Measured properties

In the laboratory, ZnTh(NO3)6(H2O)8 (at 589 nm, middle principal value) shows a refractive index of 1.537.

In the laboratory, Al2O3 (R-3c, at 643.85 nm, sapphire, synthetic, in the basal plane, 297 K) shows a refractive index of 1.7655.

According to lab measurements, Pb2SO4F2 (C2/c, at 589 nm, grandreefite, greatest principal value) has a refractive index of 1.897.

In the laboratory, KNd(SO4)2(H2O) (P21/c, at 591 nm, middle principal value, 298 K) shows a refractive index of 1.58.

In the laboratory, CdSe (long-wavelength electronic limit n_inf, extrapolated, in the basal plane) shows a refractive index of 2.448.

In the laboratory, EuCl3(H2O)6 (at 589.3 nm, monoclinic, least principal value) shows a refractive index of 1.5702.

According to lab measurements, CaAl2Si4O12(H2O)4 (at 589 nm, laumontite, mean index) has a refractive index of 1.52.

In the laboratory, Mg3SO4B2O4(OH)2(H2O)4 (at 589 nm, sulfoborite, least principal value) shows a refractive index of 1.527.

According to lab measurements, KH2PO4 (tetragonal paraelectric phase, in the basal plane) has a refractive index of 1.5095.

According to lab measurements, Ag (film, at 300 nm, 298 K) has a refractive index of 1.2.

In the laboratory, CaF2 (Irtran III, infrared window) shows a refractive index of 1.4.

According to lab measurements, Cu2Al2(OH)4(AsO4)2(H2O) (at 589 nm, least principal value) has a refractive index of 1.752.

In the laboratory, CuSiF6(H2O)6 (R-3, at 589 nm, trigonal, along c) shows a refractive index of 1.408.

According to lab measurements, TiO2 (Pbca, at 589 nm, brookite, greatest principal value) has a refractive index of 2.72.

In the laboratory, As2S3 (amorphous, film, at 1240 nm, annealed at 180 C, 2.33 um film) shows a refractive index of 2.457.

In the laboratory, CsBr (at 10000 nm, cubic, 298 K) shows a refractive index of 1.663.

According to lab measurements, Bi (at 632.8 nm) has a refractive index of 1.8.

According to lab measurements, Ca4Nb6Si5O24(OH)10(H2O)5 (at 589 nm, mongolite, tetragonal, in the basal plane) has a refractive index of 1.8.

In the laboratory, (NH4)2Zn(SO4)2(H2O)6 (P21/c, at 589 nm, least principal value) shows a refractive index of 1.489.

According to lab measurements, Ag3AsS3 (proustite, typical value, in the basal plane) has a refractive index of 3.019.

According to lab measurements, BN (F-43m, at 589 nm, cubic (zincblende), 300 K) has a refractive index of 2.117.

According to lab measurements, CaSO4 (Cmcm, at 589 nm, anhydrite, greatest principal value, 218 K) has a refractive index of 1.6144.

In the laboratory, Na8Al6Si6O24Cl2 (at 589 nm, sodalite) shows a refractive index of 1.485.

According to lab measurements, BaTiO3 (at 457.9 nm, along c, 298 K) has a refractive index of 2.4825.

In the laboratory, KBr (at 589.3 nm, 293 K) shows a refractive index of 1.5599.

According to lab measurements, CsF (at 1000 nm, cubic, 298 K) has a refractive index of 1.472.

In the laboratory, ZnS (at 589 nm, blende) shows a refractive index of 2.37.

In the laboratory, Si (film, at 532 nm, sputtered layer) shows a refractive index of 4.428.

According to lab measurements, KH2AsO4 (at 550 nm, in the basal plane) has a refractive index of 1.569.

According to lab measurements, Si (Fd-3m, at 3303.3 nm, diamond, 299 K) has a refractive index of 3.4297.

In the laboratory, Rb4Ca4(V2O7)3(H2O)17 (at 589 nm, orthorhombic, least principal value) shows a refractive index of 1.643.

According to lab measurements, FeSiO3 (at 589 nm, orthoferrosilite, average for natural mineral, middle principal value) has a refractive index of 1.771.